Reported measurements

Q: What formation enthalpy has been measured for MnSiO3 (P-1, rhodonite, 298.15 K)?
A: -1320.9 kJ/mol.

Task: give the experimental result for TiO2.
Answer: formation enthalpy -945.4 kJ/mol

Task: give the experimental result for KClO4.
Answer: formation enthalpy -452 kJ/mol

Task: give the experimental result for SnI2 (298 K).
Answer: formation enthalpy -143.9 kJ/mol